Values from experiment

[lab-measured] AlSb (indirect): pressure slope of the gap = -15 meV/GPa
[lab-measured] Ge: pressure slope of the gap = 50 meV/GPa
[lab-measured] AlN (P63mc, wurtzite): pressure slope of the gap = 49 meV/GPa
[lab-measured] GaAs (film, direct (Gamma), modulated absorption under pressure): pressure slope of the gap = 107.3 meV/GPa